Reported measurements

composition, source, thermal conductivity [W/(m K)]
"Pd (fcc, 298 K)", experimental, 71
"TiN (Fm-3m, B1)", experimental, 30